According to lab measurements, Pr0.6Sr0.4MnO3 (perovskite, temperature range not clearly stated) has a linear thermal expansion coefficient of 12 10⁻⁶/K.
According to lab measurements, Sr (273 K) has a linear thermal expansion coefficient of 20 10⁻⁶/K.
In the laboratory, Rh (279 to 294 K) shows a linear thermal expansion coefficient of 8.76 10⁻⁶/K.
In the laboratory, Nd2Zr2O7 (Fd-3m, ceramic, pyrochlore, 373 to 1473 K) shows a linear thermal expansion coefficient of 10.64 10⁻⁶/K.
In the laboratory, BeO (average value) shows a linear thermal expansion coefficient of 9 10⁻⁶/K.
According to lab measurements, Au (773 K) has a linear thermal expansion coefficient of 16.3 10⁻⁶/K.
In the laboratory, ZrC (face-centred cubic, 293 to 873 K) shows a linear thermal expansion coefficient of 6.7 10⁻⁶/K.
In the laboratory, TiC (285 to 543 K) shows a linear thermal expansion coefficient of 7.42 10⁻⁶/K.
According to lab measurements, NbB2 (along a, 1000 to 2300 K) has a linear thermal expansion coefficient of 8.3 10⁻⁶/K.
In the laboratory, Sb (trigonal) shows a linear thermal expansion coefficient of 11 10⁻⁶/K.
According to lab measurements, HfW2O8 (0 to 1050 K) has a linear thermal expansion coefficient of -8.7 10⁻⁶/K.
In the laboratory, Gd (polycrystal, 273 to 373 K) shows a linear thermal expansion coefficient of 4 10⁻⁶/K.
According to lab measurements, SiO2 (amorphous, fused silica, mean linear coefficient, 273 to 1273 K) has a linear thermal expansion coefficient of 0.5 10⁻⁶/K.
In the laboratory, Au0.563Cu0.437 (273 to 593 K) shows a linear thermal expansion coefficient of 14.9 10⁻⁶/K.
According to lab measurements, Er2W3O12 (Pbcn, orthorhombic, average linear) has a linear thermal expansion coefficient of -6.74 10⁻⁶/K.
In the laboratory, Sb (500 K) shows a linear thermal expansion coefficient of 11.6 10⁻⁶/K.
In the laboratory, Rh (473 K) shows a linear thermal expansion coefficient of 9 10⁻⁶/K.
According to lab measurements, Zr (P63/mmc, α (hcp), 273 to 373 K) has a linear thermal expansion coefficient of 6.3 10⁻⁶/K.
In the laboratory, Al2O3 (along c, 400 K) shows a linear thermal expansion coefficient of 6.46 10⁻⁶/K.
According to lab measurements, CdTe (323 K) has a linear thermal expansion coefficient of 4.5 10⁻⁶/K.
In the laboratory, Te (in the basal plane, 273 to 373 K) shows a linear thermal expansion coefficient of 27.5 10⁻⁶/K.
In the laboratory, Sn (in the basal plane, 293 K) shows a linear thermal expansion coefficient of 15.45 10⁻⁶/K.
In the laboratory, Si3N4 (ceramic, typical of reaction-bonded and hot-pressed, 298 to 1773 K) shows a linear thermal expansion coefficient of 3.6 10⁻⁶/K.
In the laboratory, Ni (Fm-3m, fcc, 298 K) shows a linear thermal expansion coefficient of 12.8 10⁻⁶/K.